Reported measurements

Al4Ce (orthorhombic) was studied experimentally, and its unit cell equals c = 10.092 Å.

PuBe13 (Fm-3c, NaZn13 type) was studied experimentally, and its unit cell equals a = 10.278 Å.

Mg2Pb (antifluorite) was studied experimentally, and its unit cell equals a = 6.85 Å.

Y2O2Bi (I4/mmm, polycrystal, ThCr2Si2 type, nominal O content x = 1.2, reductive) was studied experimentally, and its unit cell equals a = 3.872 Å, c = 13.233 Å.

As measured, HfO2 (tetragonal) is found to have a unit cell of a = 5.14 Å, c = 5.25 Å.

As measured, Tl4GeSe4 (monoclinic) is found to have a unit cell of a = 11.67 Å, b = 7.317 Å, c = 25.603 Å.

VO2 (M2) was studied experimentally, and its unit cell equals a = 9.08 Å, b = 5.76 Å, c = 4.53 Å.

In2S3 (face-centred cubic) was studied experimentally, and its unit cell equals a = 5.36 Å.

As measured, NaO2 (Fm-3m, NaCl type) is found to have a unit cell of a = 5.49 Å.

As measured, CrSe (P63/mmc, NiAs type, composition may deviate from nominal) is found to have a unit cell of a = 3.68 Å, c = 6.02 Å.

NdNi4B (P6/mmm, 298 K) was studied experimentally, and its unit cell equals c = 6.969 Å.

Na2BaAl4Si4O16 (banalsite) was studied experimentally, and its unit cell equals a = 8.5 Å, b = 9.97 Å, c = 16.73 Å.

As measured, MgGeO3 (clinopyroxene) is found to have a unit cell of a = 9.64 Å, b = 8.978 Å, c = 5.173 Å.

As measured, Zn4Sb3 (β, 298 K) is found to have a unit cell of a = 12.231 Å, c = 12.428 Å.

As measured, Ce2SnSe4 (orthorhombic) is found to have a unit cell of a = 11.8 Å, b = 14.05 Å, c = 4.12 Å.

Na7Fe4(PO4)(P2O7)4 was studied experimentally, and its unit cell equals a = 14.105 Å, c = 6.378 Å.